The band gap of La3Ir4Sn13 is 0 eV, as it is metallic.

LaIrSi3 has no band gap: it is a metal.